Researchers measured BaF2 (Fm-3m, fluorite, for F) and found that its vacancy migration energy is 0.58 eV.